Laboratory data

compound & method & cohesive energy [kcal/mol] \\
\hline
Dy & experiment & 66.9 \\
Pt (heat of sublimation at 25 C, 298 K) & experiment & 135 \\
Ca (sublimation enthalpy at 298 K, 298 K) & experiment & 42.2 \\
Cs2O (atomization energy per formula unit) & experiment & 173 \\
MgCl2 (atomization enthalpy at 298.15 K, 298.15 K) & experiment & 246.88 \\
Mg (sublimation enthalpy at 298 K, 298 K) & experiment & 35.9 \\
Y (heat of atomization at 298 K, 298 K) & experiment & 98 \\
Ag & experiment & 64.5 \\
V (298 K) & experiment & 123 \\
AgBr (total bonding energy per mole of formula units) & experiment & 119 \\
C (graphite, sublimation enthalpy at 298 K, 298 K) & experiment & 171.29 \\
Zn (enthalpy of atomisation at 298 K, 298.15 K) & experiment & 31.17 \\
Ne (solid, at 298.15 K or the melting point, whichever is lower) & experiment & 0.5 \\
Rb2S (experimental atomization energy per formula unit) & experiment & 191.1 \\
Fe (sublimation enthalpy at 298 K, 298 K) & experiment & 99.5 \\
Cu (enthalpy of atomisation at 298 K, 298.15 K) & experiment & 80.6 \\